compound	Schottky barrier for electrons (experimental) [eV]
Si ((100) face, n-type, no intentional heat treatment, interface may contain Pd2Si, with Pd)	0.71
GaAs ((110) face, n-type, clean surface, with Ni)	0.77
CdTe (n-type, chemically etched surface slightly Te-deficient, with Au, 298 K)	0.93
Si (n-type Si, with PtSi, 298 K)	0.86
SiC (P63mc, (0001) face, 6H, n-type epitaxial, unannealed contact, with Ti, 298 K)	0.88
ZnO ((0001) face, solvent-cleaned, air-exposed, with Ag)	0.69
GaAs ((110) face, n-type, air-exposed cleaved surface, unannealed, with Al, C-V)	0.84
Si (n-type, with Au)	0.73
Si (n-type, highest reported value, with Pd, 300 K)	0.8
Si ((100) face, collector diode of spin-valve transistor, with Au, 290 K)	0.83
Si (n-type Si, with CoSi)	0.68
PbO (with Pb, 300 K)	0.95
In0.53Ga0.47As (metallised at 294 K, As-deficient reacted interface, with In)	0.3
SiC (P63mc, film, (0001) face, 4H, n-type epilayer, Si face, ideality factor 1.09, with Ni, 298 K)	1.6
InP ((110) face, n-type, vacuum-cleaved surface, with Ag, 300 K)	0.57
CdSe (P63mc, wurtzite, n-type, with Au)	0.6
Si (CoSi2 on bulk Si substrate, approximate value, with CoSi2)	0.63
SiC (P63mc, (0001) face, 4H, annealed at 500 C, with Ti)	1.32
CuInS2 (I-42d, chalcopyrite, effective barrier height, with Au)	0.83
Si ((100) face, n-type, with TiN)	0.55
Si (lightly doped n-type, with Rh)	0.73
SiC (6H, n-type, Si face, with Mn, 300 K)	0.79
ZnO ((0001) face, Zn-terminated, n-type, with Pt)	0.51
GaAs ((100) face, n-type, 21 A Se interlayer, with Al)	0.48
ZnS (n-type; average where reported values spread, with Mg, 300 K)	0.82
Ge (n-type Ge, no interlayer, with Al)	0.58
Si ((100) face, n-type, epitaxial interface faceted on {111} planes, with NiSi2)	0.65
MoTe2 (back-gated thin-body transistor contact, with Ni)	0.35
GaAs (with Al)	0.85
Si (n-type, baseline device without purposeful interfacial oxide, with Pd)	0.72
SiC (α, n-type, chemically etched surface, with Au)	1.95
GaAs ((100) face, n-type, clean surface, with Cu)	0.96